PbO (litharge, 298 K) was studied experimentally, and its formation enthalpy equals -219 kJ/mol.

As measured, AlF3 (298 K) is found to have a formation enthalpy of -1498.7 kJ/mol.

As measured, NaOH (α, 298 K) is found to have a formation enthalpy of -428 kJ/mol.

As measured, CuSO4(H2O)3 (298.15 K) is found to have a formation enthalpy of -1684 kJ/mol.

TiF4 (298 K) was studied experimentally, and its formation enthalpy equals -1649 kJ/mol.

Fe2SiO4 (fayalite, 298 K) was studied experimentally, and its formation enthalpy equals -1438 kJ/mol.

As measured, MnCO3 (rhodochrosite, 298.15 K) is found to have a formation enthalpy of -889.27 kJ/mol.

As measured, P4O10 (hexagonal, 298 K) is found to have a formation enthalpy of -2984 kJ/mol.

K2PdCl4 (298 K) was studied experimentally, and its formation enthalpy equals -1082 kJ/mol.

As measured, Co(NO3)2(H2O)6 (298.15 K) is found to have a formation enthalpy of -2211 kJ/mol.

As measured, NaI (298 K) is found to have a formation enthalpy of -288 kJ/mol.

Pb(IO3)2 (298.15 K) was studied experimentally, and its formation enthalpy equals -505 kJ/mol.